Values from experiment

Experiments find that AlPO4(H2O)2 (variscite) has a unit cell of a = 9.822 Å, b = 8.561 Å, c = 9.63 Å.
Experiments find that Cd2Os2O7 (Fd-3m, pyrochlore) has a unit cell of a = 10.16 Å.
Experiments find that Al (99.996% purity, 298 K) has a unit cell of a = 4.05 Å.
Experiments find that Pd3Pb2Se2 has a unit cell of c = 14.621 Å.
Experiment gives Sc4Co7Ge6 (U4Re7Si6 type) a unit cell of a = 7.85 Å.
Experiments find that RhF4 (orthorhombic) has a unit cell of a = 9.71 Å, b = 9.05 Å, c = 5.63 Å.
Experiments find that Fe2.909Cr0.107Al0.492Si0.492 (Fm-3m, powder, DO3, 298 K) has a unit cell of a = 5.72 Å.
Experiment gives La(Mn0.5Ru0.5)O3 (perovskite type) a unit cell of a = 7.84 Å.
Experiment gives TiBe12 (I4/mmm, Mn12Th type) a unit cell of a = 7.35 Å.
Experiments find that K2OsBr6 (Fm-3m, I1_1 type, cubic) has a unit cell of a = 10.37 Å.
Experiment gives Nd2O(CO3)2(H2O)2 (orthorhombic) a unit cell of a = 8.17 Å, b = 8.5 Å, c = 7.45 Å.
Experiment gives Ca5Nb5O17 a unit cell of a = 7.749 Å, b = 5.493 Å.
Experiments find that LaCrO3 (rhombohedral, high-temperature phase, hexagonal axes, 550 to 1300 K) has a unit cell of a = 5.51 Å, c = 13.34 Å.
Experiments find that NaMg3Al6B3Si6O27(OH)4 (dravite, tourmaline) has a unit cell of a = 15.942 Å, c = 7.224 Å.
Experiments find that Sr3Ru2O7 has a unit cell of a = 3.888 Å, c = 20.717 Å.
Experiment gives MgSiO3 (enstatite) a unit cell of a = 18.225 Å, b = 8.815 Å, c = 5.175 Å.
Experiment gives Si3N4 (P63, β, along a) a unit cell of a = 7.595 Å.
Experiments find that Mg2P4O12 (Cu2P4O12 type cyclotetraphosphate) has a unit cell of a = 11.77 Å, b = 8.287 Å, c = 9.949 Å.
Experiment gives La1.25Dy0.75CuO3.75F0.5 (powder) a unit cell of a = 5.461 Å, b = 5.509 Å, c = 12.484 Å.
Experiments find that Ba8Ti2.2Ta4.64O24 (8H perovskite) has a unit cell of a = 5.804 Å, c = 18.912 Å.
Experiment gives Cs11RbO3 (243 K) a unit cell of a = 16.464 Å, b = 13.683 Å, c = 9.092 Å.
Experiments find that LiNdP4O12 (monoclinic, alternative cell with beta 143.62 deg) has a unit cell of a = 16.45 Å, b = 7.07 Å, c = 13.25 Å.
Experiments find that UCu3.5Fe1.5Al7 (polycrystal) has a unit cell of a = 8.713 Å, c = 5.052 Å.
Experiments find that GeSnS3 (monoclinic) has a unit cell of a = 7.269 Å, b = 10.22 Å, c = 6.873 Å.
Experiment gives Fe2.18Ti0.42O4 (titanomaghemite, primitive cubic spinel, natural, cation-deficient) a unit cell of a = 8.341 Å.
Experiments find that WF5 (MoF5 type) has a unit cell of a = 9.61 Å, b = 14.26 Å.
Experiment gives Nb (Im-3m, bcc, 298 K) a unit cell of a = 3.29 Å.
Experiments find that SmInO3 (orthorhombic perovskite) has a unit cell of a = 5.589 Å, b = 8.082 Å, c = 5.886 Å.
Experiment gives CuInSe2 (I-42d, chalcopyrite, 298 K) a unit cell of a = 5.789 Å, c = 11.612 Å.
Experiments find that Eu (bcc) has a unit cell of a = 4.58 Å.
Experiments find that Cu0.2Mg0.8Al2O4 (Fd-3m, spinel, quenched from 1173 K) has a unit cell of a = 8.084 Å.
Experiments find that Hf2FeNi (Pm-3m, CsCl type) has a unit cell of a = 3.172 Å.